Laboratory data

NdCo2P2 (I4/mmm) by measurement -> magnetic order antiferromagnetic
Nd0.5Sr0.5MnO3 (CE-type, charge-ordered; ferromagnetic metal at higher temperature) by measurement -> magnetic order antiferromagnetic
Fe2O3 (α, haematite, slightly canted sublattices, weak ferromagnet) by measurement -> magnetic order antiferromagnetic
Sr3Mn2O7 (I4/mmm, powder, n=2 Ruddlesden-Popper, G-type, moment along c) by measurement -> magnetic order antiferromagnetic
La0.7Ba0.2Ag0.1MnO3 (powder, rhombohedral perovskite) by measurement -> magnetic order ferromagnetic
NiMnSb (F-43m, C1_b half-Heusler) by measurement -> magnetic order ferromagnetic
MnSb2O6 (P321, incommensurate cycloidal structure) by measurement -> magnetic order antiferromagnetic
CaCu3Mn4O12 (perovskite) by measurement -> magnetic order ferrimagnetic
CoMnSb (F-43m, C1_b half-Heusler) by measurement -> magnetic order ferromagnetic
YNiO3 (orthorhombic) by measurement -> magnetic order antiferromagnetic
Nd0.5Sr0.5MnO3 (Pnma, orthorhombic perovskite, GdFeO3 type, CE-type, charge-ordered, below 158 K) by measurement -> magnetic order antiferromagnetic
Mn3Rh (Pm-3m, cubic Cu3Au type, non-collinear) by measurement -> magnetic order antiferromagnetic